Reported measurements

By experiment, one obtains for Si (singly negative defect contribution to intrinsic diffusivity, for As) a diffusion prefactor D0 of 22.9 cm²/s.
By experiment, one obtains for CaMgSi2O6 (diopside, for Sr, along b) a diffusion prefactor D0 of 120000 cm²/s.